Values from experiment

Task: give the experimental result for NdRu4Sb12 (Im-3, filled skutterudite).
Answer: Curie temperature 1.3 K

Q: What Curie temperature has been measured for YCo4B?
A: 378 K.

Q: What Curie temperature has been measured for Y2.07Gd0.9Ho0.03Fe5O12 (polycrystal, garnet)?
A: 560 K.

Task: give the experimental result for Sr2CrMoO6 (perovskite).
Answer: Curie temperature 420 K

Q: What Curie temperature has been measured for ErPd2Si (Pnma, Fe3C type)?
A: 2.8 K.

Task: give the experimental result for Ho0.8Gd0.2Al2 (in 19 kOe field).
Answer: Curie temperature 63 K

Task: give the experimental result for CrTiF5.
Answer: Curie temperature 26 K

Q: What Curie temperature has been measured for Cr2Ge2Te6 (bulk, approximate)?
A: 61 K.

Task: give the experimental result for Cu0.8Zn0.2Fe2O4 (oxygen-treated).
Answer: Curie temperature 634 K

Q: What Curie temperature has been measured for Nd0.5Sr0.5MnO3 (Imma, approximate, ferromagnetic only above charge-ordering transition)?
A: 250 K.